Reported measurements

Sr3Ir2O7 by measurement -> Néel temperature 285 K
YbPdCu4 (F-43m, AuBe5 type) by measurement -> Néel temperature 0.8 K
Pr0.667Ca0.333MnO3 (zero field, CE-type order, canted below about 50 K) by measurement -> Néel temperature 160 K
CeB6 (Pm-3m, CaB6 type, quadrupolar ordering at 3.2 K above it) by measurement -> Néel temperature 2.3 K